Reported measurements

In the laboratory, Ba0.85Ca0.15Ti0.9Zr0.1O3 (rhombohedral-orthorhombic-tetragonal coexistence, with 0.5 wt% Li2CO3 added) shows a ferroelectric Curie temperature of 70 °C.
In the laboratory, BaTiO3 (approximate, on cooling from cubic phase, depends on sample purity) shows a ferroelectric Curie temperature of 132 °C.
According to lab measurements, PbTiO3 (approximate; cubic to tetragonal P4mm) has a ferroelectric Curie temperature of 500 °C.
According to lab measurements, KNbO3 (orthorhombic distorted perovskite) has a ferroelectric Curie temperature of 435 °C.
In the laboratory, Sr0.46Ba0.54Nb2O6 shows a ferroelectric Curie temperature of 132 °C.
According to lab measurements, BaTiO3 (polycrystal, donor-doped PTC ceramic, onset of resistance rise) has a ferroelectric Curie temperature of 120 °C.
In the laboratory, Ba2NaNb5O15 (approximate) shows a ferroelectric Curie temperature of 585 °C.
According to lab measurements, Ba0.85Ca0.15Ti0.95Zr0.05O3 (ceramic, [001]-textured ceramic) has a ferroelectric Curie temperature of 109 °C.
In the laboratory, (NH4)2Cd2(SO4)3 shows a ferroelectric Curie temperature of -184 °C.
According to lab measurements, KNbO3 (approximate; cubic to tetragonal transition) has a ferroelectric Curie temperature of 410 °C.
In the laboratory, Pb(Mg0.225Nb0.45Ti0.325)O3 (ceramic, perovskite, [001]-textured, 5 wt% PMN-PT templates) shows a ferroelectric Curie temperature of 165 °C.
In the laboratory, Cd2Nb2O6S shows a ferroelectric Curie temperature of 282 °C.